{"formula": "Al2SiO5 (at 589 nm, sillimanite, least principal value)", "source": "experimental", "refractive index": 1.7}
{"formula": "Si3N4 (amorphous, film, LPCVD at 700-800 C, contains 4-8 at% H)", "source": "experimental", "refractive index": 2}
{"formula": "GaP (infrared)", "source": "experimental", "refractive index": 2.9}
{"formula": "BaAl2Si2O8 (at 589 nm, celsian, natural mineral, 94 mol% celsian, 2.2 wt% Fe2O3, least principal value)", "source": "experimental", "refractive index": 1.6}
{"formula": "TiSi2 (at 1549.8 nm, C54, along b)", "source": "experimental", "refractive index": 2.4}
{"formula": "PbSO4 (at 589 nm, anglesite, greatest principal value)", "source": "experimental", "refractive index": 1.9}
{"formula": "ZnSe (at 550 nm, cubic, -43m)", "source": "experimental", "refractive index": 2.7}
{"formula": "GaAs (at 1150 nm)", "source": "experimental", "refractive index": 3.4}
{"formula": "CsCl (at 589 nm, cation coordination 8, mean if anisotropic)", "source": "experimental", "refractive index": 1.6}
{"formula": "Ni (at 690 nm, 298 K)", "source": "experimental", "refractive index": 2.1}
{"formula": "BaU6O19(H2O)11 (at 589 nm, billietite, greatest principal value)", "source": "experimental", "refractive index": 1.8}
{"formula": "P2O5 (at 589 nm, R form, middle principal value)", "source": "experimental", "refractive index": 1.6}